Measured properties

As measured, SiO2 (quartz, 298 K) is found to have a transverse speed of sound of 4.11 km/s.
CaF2 (Hill average of single-crystal constants, 273.1 K) was studied experimentally, and its transverse speed of sound equals 3.68 km/s.
SrO (Fm-3m, polycrystal, rock salt) was studied experimentally, and its transverse speed of sound equals 3.43 km/s.
AlSb was studied experimentally, and its transverse speed of sound equals 2.84 km/s.
As measured, MgO (particle motion along [1-10], along [110], 296 K) is found to have a transverse speed of sound of 5.3011 km/s.
H2O (ice, isotropic solid, 273 K) was studied experimentally, and its transverse speed of sound equals 1.99 km/s.
SiO2 (quartz) was studied experimentally, and its transverse speed of sound equals 4.121 km/s.
As measured, ZnO (along 30° rotated Y) is found to have a transverse speed of sound of 3.2 km/s.
Ge (along [100], 293 K) was studied experimentally, and its transverse speed of sound equals 3.55 km/s.
TeO2 (P41212, paratellurite, polarised along [-101], along [101]) was studied experimentally, and its transverse speed of sound equals 2.08 km/s.
Al was studied experimentally, and its transverse speed of sound equals 2.99 km/s.
GaAs was studied experimentally, and its transverse speed of sound equals 3 km/s.